Bandgap
- KLaGeS4: 3.4 eV
- KBiFe2O5: 1.6 eV